By experiment, one obtains for Rb4O6 (Pu2C3 type, per hyperoxide O2- anion, not per O atom, for O) an effective paramagnetic moment of 1.83 μB.